{"formula": "Sb (at STP)", "source": "experimental", "heat capacity [J/(mol K)]": 25.4}
{"formula": "Al2O3 (sapphire, 300 K)", "source": "experimental", "heat capacity [J/(mol K)]": 79.5}
{"formula": "PbSe (298.15 K)", "source": "experimental", "heat capacity [J/(mol K)]": 50.61}
{"formula": "Ce (Fm-3m, γ (fcc))", "source": "experimental", "heat capacity [J/(mol K)]": 26.96}